composition, source, mean surface energy [J/m²]
Cu (high temperature), measured, 1.6